GdMn2Ge2 (I4/mmm, ThCr2Si2 type, first-order transition from antiferromagnetic to collinear ferrimagnetic) by measurement -> Curie temperature 95 K
U3Ge4 (polycrystal) by measurement -> Curie temperature 91 K
Fe0.749Al0.251 (FeAl-ordered, approximate, on cooling) by measurement -> Curie temperature 880 K
Ba2Zn2Fe28O46 (X-type) by measurement -> Curie temperature 705 K
FeRh (Pm-3m, CsCl type, approximate; ferromagnetic phase above the AF-FM transition near 350 K) by measurement -> Curie temperature 650 K
YCo3 (crystalline) by measurement -> Curie temperature 300 K
Ni (fcc) by measurement -> Curie temperature 631 K
La0.8Cd0.2MnO3 by measurement -> Curie temperature 155 K
Y2Fe17 (P63/mmc, Th2Ni17 type) by measurement -> Curie temperature 324 K
Fe2O3 (ferromagnetic form) by measurement -> Curie temperature 893 K
Dy (hexagonal, helimagnetic to ferromagnetic) by measurement -> Curie temperature 85 K
Ni0.923Cr0.077 by measurement -> Curie temperature 235 K
Fe0.9Cr0.1BO3 by measurement -> Curie temperature 335 K
Gd2CoMnO6 (polycrystal) by measurement -> Curie temperature 104 K
Fe70Ni20Zr10 (amorphous) by measurement -> Curie temperature 455 K
Fe3Pt (Pm-3m, L1_2, degree of order S = 0.88) by measurement -> Curie temperature 441 K
Mn5Ge2.5Si0.5 (P63/mcm, Mn5Si3 type) by measurement -> Curie temperature 299 K
Pr2Co14Cr3 by measurement -> Curie temperature 514 K
Tb (spiral to ferromagnetic transition) by measurement -> Curie temperature 219 K
FeCr2S4 (Fd-3m, cubic spinel, ferrimagnetic ordering, printed as Neel temperature) by measurement -> Curie temperature 180 K
CoMnSb (F-43m, C1b) by measurement -> Curie temperature 490 K
MnAs by measurement -> Curie temperature 320 K
La0.7Sr0.3MnO3 (perovskite, approximate) by measurement -> Curie temperature 370 K
MnIn0.2Cr1.8S4 (Fd-3m, spinel) by measurement -> Curie temperature 48 K
Cr(H2O)(NH3)5Cr(CN)6 by measurement -> Curie temperature 0.038 K
Ba2FeMoO6 (ordered perovskite, ferrimagnetic Néel temperature) by measurement -> Curie temperature 351 K
Sr2FeReO6 (I4/mmm, double perovskite, tetragonal) by measurement -> Curie temperature 410 K
Fe1.4Mn0.6NiSn (polycrystal, annealed ribbon, nominal composition) by measurement -> Curie temperature 578 K
Zn2Ba2Fe12O22 by measurement -> Curie temperature 374 K
Co2CrAl (Heusler) by measurement -> Curie temperature 334 K
CrSiTe3 by measurement -> Curie temperature 33 K
MnFe2O4 (Fd-3m, spinel, rapidly cooled from melting point) by measurement -> Curie temperature 585 K